Values from experiment

formula & method & shear modulus [GPa] \\
\hline
Si3N4 (β, resolved on {10-10}<0001> slip system, relaxed and unrelaxed equal) & experiment & 108 \\
Ni (annealed, 298 K) & experiment & 76 \\
AlB12 & experiment & 163 \\
MnF2 (P42/mnm, rutile, Hill average from single-crystal elastic constants, 298 K) & experiment & 30.84 \\
Al (commercial purity, 99.0% Al) & experiment & 24.5 \\
Mo (866 K) & experiment & 111 \\
Sn (white) & experiment & 20.4 \\
Fe0.9862W0.0138 (minor C, Si, Mn, 0.27% Ni impurities, 298 K) & experiment & 79.92 \\
CaCO3 (aragonite, isotropic polycrystal average) & experiment & 38.8 \\
Be (polycrystal, grade I-701-H) & experiment & 148.4 \\
Hg2Cl2 (tetragonal, isotropic Hill average from single-crystal elastic constants, 298 K) & experiment & 6.87 \\
Zn (polycrystal, 298 K) & experiment & 41 \\